Cu₅Zn₈
Band gap: 0 eV

ZnF₂
Band gap: 7.0 eV